Experimental results

Sr(NO3)2 by measurement -> melting point 605 °C
H2PO3(H2O) by measurement -> melting point 70 °C
K2Al2Si2O8 by measurement -> melting point 1750 °C
AlCl3 (sublimes at 180 C at 1 atm) by measurement -> melting point 192.4 °C
LaIn (congruent) by measurement -> melting point 1125 °C
MoO3 (partial decomposition and sublimation from 646 C) by measurement -> melting point 795 °C
Fe2Zr (Fd-3m, MgCu2 type) by measurement -> melting point 1645 °C
FeTi2O5 by measurement -> melting point 1450 °C
UBe13 (cubic) by measurement -> melting point 2000 °C
K2SO4 (P63mc, hexagonal) by measurement -> melting point 1069 °C
Mg4Al10Si2O23 (sapphirine, incongruent) by measurement -> melting point 1482 °C
NbC (melting or dissociation, not distinguished) by measurement -> melting point 3480 °C
CsPbBi3Se6 (α, orthorhombic, congruent) by measurement -> melting point 711 °C
Se (hexagonal (grey)) by measurement -> melting point 221 °C
LaCl3 by measurement -> melting point 852 °C
Pt0.442Rh0.558 (nominal Pt-40 wt% Rh) by measurement -> melting point 1900 °C
RbBa2Br5 (incongruent) by measurement -> melting point 629 °C
NaVO3 by measurement -> melting point 621 °C
Am by measurement -> melting point 1173 °C
AsF5 by measurement -> melting point -80 °C
Ca2SiO4 by measurement -> melting point 2120 °C
MnTe2 (Pa-3, pyrite, incongruent (peritectic)) by measurement -> melting point 730 °C
InAsTe (cubic, incongruent) by measurement -> melting point 680 °C
Ba3(PO4)2 (approximate) by measurement -> melting point 1730 °C
GeBi4Te7 (reported as congruent) by measurement -> melting point 574 °C
Sb2Te3 (tetradymite) by measurement -> melting point 622 °C
Fe (99.98% pure) by measurement -> melting point 1535 °C
Ba(OH)2 (monoclinic) by measurement -> melting point 408 °C
Pt(NH3)2Cl4 (cis isomer) by measurement -> melting point 240 °C
Ca3(PO4)2 by measurement -> melting point 1820 °C
FXeOSO2F (orthorhombic, melts with slow decomposition) by measurement -> melting point 36.6 °C
LuB4 by measurement -> melting point 2600 °C